Table 8. Band gap of some solids
Material	$E_g$ (eV)
InTlSnS4	1.8
InSn	0